Si ((111) face, n-type, with Cu) | measured | Schottky barrier for electrons 0.62 eV